formula & method & thermal conductivity [W/(m K)] \\
\hline
KAlSi3O8 (microcline, 293 K) & experiment & 2.9 \\
Si3N4 (ceramic, pressureless sintered, Y2O3-Nd2O3 additive, >95% dense, 298 K) & experiment & 120 \\
Y3Al5O12 & experiment & 11 \\
Y2O3 (ceramic, colourless, 99% pure, oxidising atmosphere, 0.5-4% porosity, 2023 K) & experiment & 2.4 \\